| compound | unit cell, experimental |
|---|---|
| Ca2SiO4 (α) | a = 5.45 Å, c = 7.18 Å |
| Er2Co7B3 (P6/mmm, 298 K) | a = 5.01 Å |